Reported measurements

[lab-measured] Fe3Sn (P63/mmc, D0_19, for Fe, 77 K): ordered moment = 2.3 μB
[lab-measured] Fe3Ga (site A, for Fe, 298 K): ordered moment = 1.5 μB